compound & method & unit cell \\
\hline
CaAg0.7Al3.3 (I4/mmm, CaZn2Al2 type) & experiment & a = 4.193 Å, c = 11.794 Å \\
LaN (Fm-3m, B1) & experiment & a = 5.305 Å \\
Ni3P (I-4, powder, Ni3P type, 298 K) & experiment & a = 8.955 Å \\
ZnNaAs (C1) & experiment & a = 5.9 Å \\
Gd3Ni2GaGe2O12 (Ia-3d, garnet) & experiment & a = 12.401 Å \\
Th3Sb4 (body-centred cubic) & experiment & a = 9.353 Å \\
CoAs2.95 (Im-3, skutterudite, 298 K) & experiment & a = 8.206 Å \\
NbN (hexagonal, MoC type) & experiment & a = 2.956 Å, c = 11.274 Å \\
LaRu1.5Sn4.5 (Pm-3n, Pr3Rh4Sn13 type) & experiment & a = 9.772 Å \\
PbTiS3 (monoclinic) & experiment & b = 5.82 Å \\
ZrAl3 (I4/mmm, D0_23) & experiment & a = 4.007 Å, c = 17.286 Å \\
Ga6Ho (P4/nbm, Ga6Pu type) & experiment & a = 5.92 Å, c = 7.54 Å \\